Experimental results

formula & method & bulk modulus [GPa] \\
\hline
Fe0.98O (wüstite, isothermal, pressure derivative assumed 4) & experiment & 169 \\